Measured properties

compound & method & refractive index \\
\hline
NaAl(SO4)2(H2O)6 (at 589 nm, tamarugite, greatest principal value) & experiment & 1.497 \\
SnO2 (at 589 nm, tetragonal, in the basal plane) & experiment & 1.996 \\
SiO2 (at 589 nm, quartz, synthetic, in the basal plane) & experiment & 1.544 \\
Ca(UO2)2(AsO4)2(H2O)8 (P4/nmm, at 589 nm, meta-uranospinite, biaxial sample, greatest principal value) & experiment & 1.621 \\
Al(OH)3 (at 589 nm, gibbsite, greatest principal value) & experiment & 1.588 \\
KAlSi3O8 (orthoclase, average over directions, visible) & experiment & 1.525 \\
ZnSe (at 2000 nm, vacuum deposited) & experiment & 2.4 \\
Zn(OH)2 (at 589 nm, sweetite, in the basal plane) & experiment & 1.636 \\
KBrO3 (R3m, at 589 nm, trigonal, along c) & experiment & 1.599 \\
Pd (film, at 546.1 nm, evaporated) & experiment & 2.3 \\
Ca2Zn(AsO4)2(H2O)2 (P21/c, at 589 nm, zincroselite, middle principal value) & experiment & 1.71 \\
RbH2PO4 (at 600 nm, in the basal plane, 298 K) & experiment & 1.5 \\
CsI (at 300 nm) & experiment & 1.979 \\
LiYF4 (in the basal plane, 298 K) & experiment & 1.448 \\
Fe3Mg(OH)6Cl2 (R-3, at 589 nm, kuliginite, greatest principal value) & experiment & 1.718 \\
GaAs & experiment & 3.491 \\